TeO2 (P41212, at 589.3 nm, paratellurite, in the basal plane) was studied experimentally, and its refractive index equals 2.2738.